Ar ($E_g$ = 14.2 eV) is an insulator.

CuAlS₂ has a 3.5 eV bandgap.

AgAlGeSe₄'s bandgap is 2.02 eV.

Take the bandgap of BeAl₂O₄ to be 9.0 eV.

Consider AlSb, which has a bandgap of 1.6 eV.

Another example is ZnAl₂Se₄, with a bandgap of around 3.5 eV.

NpAl₂ has no bandgap: it is a metal.

TiAl₃ is a metal ($E_g$ = 0 eV).

NiAl₂O₄ has a bandgap of around 3.34 eV.

The bandgap of Zr₄Al₃ is 0 eV, as it is metallic.